Measured properties

[measured] UNiSn (first-order transition): Néel temperature = 43 K
[measured] TmRh4B4: Néel temperature = 0.6 K
[measured] BaMnF4 (three-dimensional ordering): Néel temperature = 25 K
[measured] DyFeO3 (Fe sublattice ordering): Néel temperature = 635 K
[measured] Pr0.45Sr0.55MnO3 (A-type layered antiferromagnet): Néel temperature = 220 K
[measured] EuTe (bulk): Néel temperature = 9.6 K
[measured] NiS (P63/mmc, NiAs type, first-order transition): Néel temperature = 260 K
[measured] CsO3: Néel temperature = 6 K
[measured] BiFeO3 (R3c, rhombohedrally distorted perovskite, approximate): Néel temperature = 650 K
[measured] FeCl2(H2O)2: Néel temperature = 22.3 K
[measured] Cs0.8Fe1.6Se2: Néel temperature = 480 K
[measured] SrMnO3 (Pm-3m, cubic): Néel temperature = 260 K
[measured] Cr0.98Pt0.02: Néel temperature = 563 K
[measured] GdVO4 (I41/amd, zircon): Néel temperature = 2.5 K
[measured] CsNiBr3 (upper of two successive magnetic transitions): Néel temperature = 13.46 K
[measured] CaMn3V4O12 (quadruple perovskite): Néel temperature = 54 K